Values from experiment

- ZnO: elastic constant C66 (measured) 44.3 GPa
- LiTaO3 (constant electric field, 298 K): elastic constant C66 (measured) 92.9 GPa
- Al2BeO4 (chrysoberyl, 298 K): elastic constant C66 (measured) 151.8 GPa
- CaCO3 (aragonite, 298 K): elastic constant C66 (measured) 42.74 GPa
- PbMoO4 (wulfenite, 298 K): elastic constant C66 (measured) 33.7 GPa
- Mg1.8Fe0.2SiO4 (olivine, isothermal, 298 K): elastic constant C66 (measured) 78.3 GPa
- Al2O3 (R-3c, corundum): elastic constant C66 (measured) 170.5 GPa
- CdSe (hexagonal, class 6mm): elastic constant C66 (measured) 14 GPa
- LuNi2B2C (77 K): elastic constant C66 (measured) 157.1 GPa
- KH2PO4 (tetragonal): elastic constant C66 (measured) 6 GPa
- Sn (tetragonal, adiabatic, 468 K): elastic constant C66 (measured) 19.8 GPa
- Mg (hexagonal, 298 K): elastic constant C66 (measured) 16.9 GPa